formula & method & density [g/cm³] \\
\hline
Sb (given as specific gravity) & experiment & 6.62 \\
ZrSi0.5As0.7Te0.8 (tetragonal) & experiment & 7.151 \\
SbF3 (orthorhombic, 294 K) & experiment & 4.379 \\
ICl3 (269 K) & experiment & 3.202 \\
LiAlH4 (monoclinic, 298 K) & experiment & 0.92 \\
KAlSi3O8 (microcline) & experiment & 2.5 \\
NiS (R3m, γ (millerite), precipitated from weakly acid solution, 298 K) & experiment & 5.348 \\
(NH4)2MoO2S2 (C2/c, monoclinic) & experiment & 2.16 \\
Na2SiO3 (amorphous, glass, 50 mol% Na2O) & experiment & 2.56 \\
MnTe2 & experiment & 6.15 \\
Be (initial density of shock-wave samples) & experiment & 1.86 \\
ZrB2 & experiment & 6.085 \\
Mg3Pb3TeAs2O14 (polycrystal, trigonal, calculated from X-ray cell) & experiment & 5.997 \\
Yb (fcc) & experiment & 6.9654 \\
LiMnO4(H2O)3 & experiment & 2.06 \\
YBa2Cu3O7 (Pmmm) & experiment & 6.39 \\
LiAlSi4O10 (petalite, natural crystal) & experiment & 2.422 \\
Na2CO3 & experiment & 2.509 \\
Se (red) & experiment & 4.4 \\
Hg (rhombohedral) & experiment & 14.26 \\
Yb2Se3 (orthorhombic) & experiment & 7.33 \\
SiO2 (quartz (citrine)) & experiment & 2.65 \\
Ge2Ni7Zn6 (Fd-3m, filled Ni2Ti type, X-ray density) & experiment & 8.35 \\
Pu (293 K) & experiment & 19.8 \\
SiO2 (high (β) quartz, high-temperature polymorph) & experiment & 2.53 \\
Th3P4 (given as specific gravity) & experiment & 8.59 \\
Cs4(UO2)4(WO5)(W2O8)O2 (P21/c, monoclinic, X-ray density) & experiment & 6.243 \\
Ba3AlSb3 (orthorhombic, X-ray density) & experiment & 4.998 \\
Ba(Fe0.67U0.33)O3 (perovskite, from unit-cell volume) & experiment & 7.173 \\
(Y2O3)0.975(ZrO2)0.025 & experiment & 5.04 \\
CaY3(CO3)4(OH)3(H2O)3 (tengerite) & experiment & 3.12 \\
Al2O3 (α, lightly Cr-doped (ruby)) & experiment & 3.98 \\